Measured properties

composition	elastic constant C11 (experimental) [GPa]
Li (adiabatic, 300 K)	13.1